Experiments find that MgAlPO5 (α, monoclinic) has a monoclinic angle β of 98.38 °.
Experiments find that Cd(OH)2 (γ, nonstandard setting Im) has a monoclinic angle β of 91.4 °.
Experiments find that NaNpO2SO4(H2O) has a monoclinic angle β of 103.37 °.
Experiments find that SrCl2(H2O)2 (monoclinic) has a monoclinic angle β of 105.7 °.
Experiments find that NiSO4(H2O)6 (nickelhexahydrite) has a monoclinic angle β of 98.5 °.
Experiments find that RhF5 (RhF5 type) has a monoclinic angle β of 100.4 °.
Experiments find that Co5BP3O14 (monoclinic) has a monoclinic angle β of 96.93 °.
Experiments find that Ba(BrO3)2(H2O) (monoclinic) has a monoclinic angle β of 93.28 °.
Experiment gives BiPO4 (powder, monoclinic, hydrothermal nanorods about 80 nm wide) a monoclinic angle β of 103.64 °.
Experiments find that Cu3(CO3)2(OH)2 (azurite) has a monoclinic angle β of 92.4 °.
Experiments find that As2Se3 (orpiment type, P21/c setting) has a monoclinic angle β of 109.1 °.
Experiment gives BaAgP3O9(H2O)4 a monoclinic angle β of 121.72 °.